Measured properties

HgBa2CuO4 (Hg1201) was studied experimentally, and its superconducting temperature equals 96 K.
Mo0.85Nb0.15B2.5 (P6/mmm, AlB2 type) was studied experimentally, and its superconducting temperature equals 8.5 K.
As measured, PbMo6Se8 is found to have a superconducting temperature of 3.9 K.
As measured, UPd2Al3 is found to have a superconducting temperature of 1.98 K.
Ti (film, approximate, e-beam evaporated film 30-60 nm thick with Nb electrodes) was studied experimentally, and its superconducting temperature equals 0.3 K.
As measured, Be (film, approximate, thin film) is found to have a superconducting temperature of 8.4 K.
As measured, LaAl2 (approximate, undoped host of Ce-doped series) is found to have a superconducting temperature of 3.3 K.
TiO (nearly stoichiometric) was studied experimentally, and its superconducting temperature equals 2.3 K.
YBa2Cu3O7 (film, electrodeposited on SrTiO3, oxygen content nominal) was studied experimentally, and its superconducting temperature equals 80 K.
Nb2Al was studied experimentally, and its superconducting temperature equals 0.74 K.
As measured, NdRh4B4 is found to have a superconducting temperature of 5.3 K.
As measured, MgNi3C (Pm-3m, SrTiO3 type (cubic perovskite)) is found to have a superconducting temperature of 8.5 K.
NbO was studied experimentally, and its superconducting temperature equals 1.61 K.
V2Zr0.9Nb0.1 (C15 at room temperature, structurally transformed on cooling) was studied experimentally, and its superconducting temperature equals 8.6 K.
TlSr2CaCu2O7 was studied experimentally, and its superconducting temperature equals 50 K.
As measured, B2Ir3La (CaCu5 type) is found to have a superconducting temperature of 1.65 K.
As measured, SmO0.8F0.2FeAs (polycrystal) is found to have a superconducting temperature of 51.5 K.
As measured, Ti (film, ion-sputtered thin film containing noble gas, expanded lattice) is found to have a superconducting temperature of 2.52 K.
As measured, YBa2Cu2.8Zn0.2O7 (onset; nominal O7) is found to have a superconducting temperature of 50 K.
NbC was studied experimentally, and its superconducting temperature equals 10.5 K.
As measured, Ga5V2 is found to have a superconducting temperature of 3.55 K.
As measured, Nb (polycrystal, commercial wire, resistivity ratio 22.1) is found to have a superconducting temperature of 9.12 K.
As measured, Nb3Sn (film, diffusion layer on niobium formed at 990 C) is found to have a superconducting temperature of 18 K.
HoMo6S8 (zero field; normal again below 0.6 K) was studied experimentally, and its superconducting temperature equals 1.3 K.